Values from experiment

## AlP (300 K)
Measured results
electron mobility: 60 cm²/(V s)

## GaSb (300 K)
Measured results
electron mobility: 7700 cm²/(V s)

## Si (n-type, approximate, 298 K)
Measured results
electron mobility: 1400 cm²/(V s)

## Si (typical values, 300 K)
Measured results
electron mobility: 1500 cm²/(V s)

## In2O3 (maximum, melt-grown bulk, Hall, 130 K)
Measured results
electron mobility: 320 cm²/(V s)

## GaAs (F-43m, zincblende, typical value, 300 K)
Measured results
electron mobility: 8500 cm²/(V s)

## Sn (Fd-3m, α, light electrons in the Γ8 band, Hall, 100 K)
Measured results
electron mobility: 120000 cm²/(V s)

## GaAs (purest material, drift, 300 K)
Measured results
electron mobility: 8500 cm²/(V s)

## HgTe
Measured results
electron mobility: 17000 cm²/(V s)

## GaN (1.5e+18 carriers per cm³, n-type, Ge-doped, neutron-irradiated 100 h, Hall)
Measured results
electron mobility: 126 cm²/(V s)

## SiC
Measured results
electron mobility: 1000 cm²/(V s)

## Cd0.952In0.048Cr2Se4 (Fd-3m, spinel, n-type, In added in charge, Hall, 300 K)
Measured results
electron mobility: 0.47 cm²/(V s)

## ZnO (film, 4.6e+19 carriers per cm³, Al-doped (1.2 wt%), RF sputtered, annealed)
Measured results
electron mobility: 11 cm²/(V s)

## GaN (n-type, heavily O-doped (50-100e18 cm-3), basic ammonothermal, 298 K)
Measured results
electron mobility: 68 cm²/(V s)

## SN (polymeric (SN)x, semimetal, from magnetoresistance, along b, 4.2 K)
Measured results
electron mobility: 610 cm²/(V s)

## CdTe
Measured results
electron mobility: 1250 cm²/(V s)